| formula | resistivity [μΩ cm], experimental |
|---|---|
| Mo (Im-3m, bcc, 295 K) | 5.33 |
| Pt0.899Ir0.101 (annealed, composition converted from wt%, 273.15 K) | 24.9 |
| Au (600 K) | 4.85 |
| Cu (373 K) | 2.22 |
| Mg (293 K) | 4.84 |
| Bi (rhombohedral, 298 K) | 117 |
| Ni (bulk electrical conductivity) | 7.14 |
| Co (hcp, 273 K) | 5.2 |
| Ni0.7841Fe0.1602Mo0.0085Cu0.0221Cr0.0112V0.0138 | 72 |
| Pb (170 K) | 11.8 |
| Pt0.761Ru0.239 | 46 |
| Fe78Si10B12 (amorphous) | 130 |